composition	Curie temperature (measured) [K]
MnFe2O4	550
Y3Fe5O12	553
UGa2	125.5
Mn11Ge8 (Mn11Cr8 type, ferromagnetic only above 150 K, antiferromagnetic below)	274
PtMnSb (F-43m, C1b, slowly cooled from 850 C, ordered)	582
ErMn2Ge2 (Er sublattice ordering; Mn sublattice antiferromagnetic)	8.5
La0.75Ca0.08Sr0.17Mn0.8Ga0.2O3	135
Nd0.35Gd0.15Sr0.45Ba0.05CoO3 (rhombohedral perovskite)	207
ErCo0.15Al1.85 (Fd-3m, C15)	25
CoCr2O4 (Fd-3m, spinel)	100
Fe0.856Zn0.144 (polycrystal, bcc)	957
La0.24Fe0.76 (amorphous, film, approximate)	275